Values from experiment

[lab-measured] La5Co19: magnetic anisotropy constant = 0.4 MJ/m³
[lab-measured] Fe (Im-3m, powder, bcc, acicular recording particles): magnetic anisotropy constant = 0.044 MJ/m³
[lab-measured] Co (hcp, uniaxial constant Ku): magnetic anisotropy constant = 0.46 MJ/m³
[lab-measured] Co0.7Zn0.3Fe2O4 (Fd-3m, spinel, 393 K): magnetic anisotropy constant = -0.0041 MJ/m³